| formula | saturation magnetostriction [10⁻⁶], measured |
|---|---|
| Ni94.3Co0.5Cr4.05 (polycrystal, 90 K) | -18 |
| Ho3Fe5O12 (Ia-3d, garnet, along [111], 298 K) | -4 |
| Fe0.959Ge0.041 (along [111], 77 K) | -20 |
| Ni (along [100], 298 K) | -45.9 |
| Ni1.1Fe1.9O4 (along [111], 298 K) | -13.7 |
| Tb0.6Dy0.4 (P63/mmc, hcp, under 4.4 MPa axial compressive stress, along b, 77 K) | 6300 |
| NiFe2O4 (Fd-3m, spinel, along [111], 298 K) | -22 |
| Ni0.388Fe0.612 (40 wt% Ni, along [111]) | 30 |
| Fe72.5Ga27.5 (polycrystal, directionally solidified, quenched from 875 C, A2 or DO3 phase) | 132 |
| Y3Fe3.66Ga1.34O12 (garnet, along [100], 77 K) | -0.67 |
| FeCo (Pm-3m, polycrystal, CsCl type, well-ordered, 298 K) | 92 |
| Y3Fe5O12 (garnet, along [111], 300 K) | -2.4 |